Reported measurements

Researchers measured Pb (Fm-3m, fcc) and found that its vacancy formation energy is 0.57 eV. When Si (float-zone, undoped, 298 to 1448 K) is measured, the vacancy formation energy is 3.6 eV. Researchers measured Bi (rhombohedral) and found that its vacancy formation energy is 0.35 eV. Researchers measured Mg (hexagonal, for Mg) and found that its vacancy formation energy is 0.89 eV. Researchers measured Pt (monovacancy formation enthalpy) and found that its vacancy formation energy is 1.51 eV. Researchers measured Cu and found that its vacancy formation energy is 1.27 eV. Researchers measured Cu and found that its vacancy formation energy is 1.272 eV. Researchers measured Si (float-zone, undoped, for Si, 298 to 1448 K) and found that its vacancy formation energy is 3.6 eV. When GaAs (Gibbs energy, neutral vacancy, relative to As4 vapour, extrapolated from Te-doped to undoped, for Ga, 1373 K) is measured, the vacancy formation energy is 3.2 eV. Researchers measured Al and found that its vacancy formation energy is 0.71 eV. When Cs (Im-3m, bcc, for Cs) is measured, the vacancy formation energy is 0.35 eV. When Sn (I41/amd, white tin (tetragonal), after very rapid quenching, for Sn) is measured, the vacancy formation energy is 0.51 eV. When Au (monovacancy, divacancy and detrapping effects included) is measured, the vacancy formation energy is 0.96 eV. Researchers measured Cu (fcc, monovacancy) and found that its vacancy formation energy is 1.27 eV. When Cu (for Cu) is measured, the vacancy formation energy is 1.31 eV. Researchers measured Pt and found that its vacancy formation energy is 1.5 eV. When Mg (hexagonal) is measured, the vacancy formation energy is 0.89 eV. Researchers measured Al and found that its vacancy formation energy is 0.7 eV. When Tl4Cl6 (cation vacancy, half the defect pair formation enthalpy, for Tl) is measured, the vacancy formation energy is 0.35 eV. Researchers measured Pb and found that its vacancy formation energy is 0.54 eV. When Nb (bcc) is measured, the vacancy formation energy is 3.07 eV. Researchers measured La0.2Sr0.8Co0.2Fe0.8O3 (apparent enthalpy from Arrhenius plot of equilibrium vacancy concentration in air, for O) and found that its vacancy formation energy is 0.3 eV. Researchers measured Ag (monovacancy formation enthalpy) and found that its vacancy formation energy is 1.1 eV. When Hf (P63/mmc, α (hcp)) is measured, the vacancy formation energy is 2.45 eV. Researchers measured TiAl (P4/mmm, γ (L1_0), for Ti) and found that its vacancy formation energy is 1.41 eV. Researchers measured Cu and found that its vacancy formation energy is 1.31 eV. When Ag0.76Zn0.24 (α) is measured, the vacancy formation energy is 0.88 eV. Researchers measured Cd (monovacancy) and found that its vacancy formation energy is 0.44 eV. When Ag (for Ag) is measured, the vacancy formation energy is 1.01 eV. Researchers measured W (bcc, for W) and found that its vacancy formation energy is 3.5 eV. When Al (for Al) is measured, the vacancy formation energy is 0.66 eV.